Values from experiment

[measured] Cu (0 K): cohesive energy = 3.5 eV per atom
[measured] SnF2: cohesive energy = 3.8 eV per atom
[measured] Si: cohesive energy = 4.7 eV per atom
[measured] Bi (sublimation enthalpy to monatomic gas at 298 K, 298 K): cohesive energy = 2.1 eV per atom
[measured] Cu (approximate value): cohesive energy = 3.5 eV per atom
[measured] Ni (298 K): cohesive energy = 4.5 eV per atom
[measured] S (298 K): cohesive energy = 2.9 eV per atom
[measured] RbF: cohesive energy = 3.7 eV per atom